Reported measurements

compound, source, static permittivity
"KNbO3 (orthorhombic mm2, constant stress (unclamped), along b)", measured, 985
GaAs (microwave), measured, 13.1
"K3PO4 (at 2 MHz, 298 K)", measured, 7.75
GaAs (semi-insulating), measured, 13
"ZrO2 (P42/nmc, film, tetragonal, at 1 MHz, 11 nm ALD film from cyclopentadienyl precursor, extracted from multilayer stack capacitance with assumed interlayer permittivity)", measured, 19
"TeO2 (tetragonal, along c, 298 K)", measured, 24.7
"CuCl (cubic (-43m), high frequency (clamped))", measured, 8.3
"Ca3NiNb2O9 (ceramic, microwave frequency)", measured, 26